Reported measurements

Experiment gives Bi a melting point of 271 °C.

Experiment gives SrAl4O7 a melting point of 1770 °C.

Experiment gives SnBr2 a melting point of 230 °C.

Experiment gives S (S8) a melting point of 119 °C.

Experiment gives Co a melting point of 1480 °C.

Experiments find that CaCl2(H2O)6 (semi-congruent, to a lower hydrate) has a melting point of 28 °C.

Experiment gives Sn2Bi2Se5 (congruent) a melting point of 700 °C.

Experiment gives Na2ZrCl6 a melting point of 648 °C.

Experiments find that Cu2GeS3 has a melting point of 956 °C.

Experiment gives Na2Te (antifluorite) a melting point of 953 °C.

Experiments find that Rb2CO3 has a melting point of 873 °C.

Experiment gives ThAl3 a melting point of 1120 °C.

Experiments find that Ca3Al2O6 (β) has a melting point of 1540 °C.

Experiment gives ScBO3 (R-3c, calcite type, congruent) a melting point of 1610 °C.

Experiments find that Ta0.53C0.47 (congruent) has a melting point of 3980 °C.

Experiments find that V2C (hcp (L'3)) has a melting point of 2200 °C.

Experiments find that Li2Si has a melting point of 752 °C.

Experiments find that Au5Sn (after solid-state transition at 190 C) has a melting point of 519 °C.

Experiments find that Ag8GeS6 (congruent) has a melting point of 950 °C.

Experiments find that WSi2 has a melting point of 2170 °C.

Experiment gives Tl3PbBr5 a melting point of 392 °C.

Experiment gives FeB a melting point of 1660 °C.

Experiment gives YZn (congruent) a melting point of 1100 °C.

Experiment gives CsBr2Cl a melting point of 191 °C.